## Li (for T near half the Debye temperature, calorimetric)
Lab-measured results
Debye temperature: 420 K

## CsBr (Pm-3m, CsCl structure, elastic, 298 K)
Lab-measured results
Debye temperature: 149 K

## Mg2SiO4 (elastic, 1300 K)
Lab-measured results
Debye temperature: 697 K

## HF (solid, from low-temperature heat capacity, calorimetric)
Lab-measured results
Debye temperature: 177 K

## NdOs4As12 (Im-3, filled skutterudite, Debye plus Einstein term fit, calorimetric)
Lab-measured results
Debye temperature: 350 K

## SiO2 (amorphous, elastic, 298 K)
Lab-measured results
Debye temperature: 499 K

## NbB2 (calorimetric)
Lab-measured results
Debye temperature: 617 K

## Mg0.9759Al0.0241 (Gruneisen theta from resistivity, resistivity)
Lab-measured results
Debye temperature: 300 K